formula, source, cohesive energy [kcal/mol]
Na, lab-measured, 26
"Gd (P63/mmc, hcp, heat of sublimation at 25 C, 298 K)", lab-measured, 95
"Ne (solid, to monatomic vapour at the melting point)", lab-measured, 0.52
"Li (enthalpy of formation of gaseous atoms, 298 K)", lab-measured, 38
"Zn (enthalpy of atomisation at 298 K, 298 K)", lab-measured, 31
TlCl, lab-measured, 122
"Th (sublimation enthalpy at 25 C, 298 K)", lab-measured, 138
"Dy (enthalpy of formation of monatomic gas at 0 K, 0 K)", lab-measured, 70